Laboratory data

Measurements on Na4CoO3 (for Co, 300 K) yield an effective paramagnetic moment of 4.02 μB.
By experiment, one obtains for CeB6 (Pm-3m, CaB6 type, for Ce) an effective paramagnetic moment of 2.49 μB.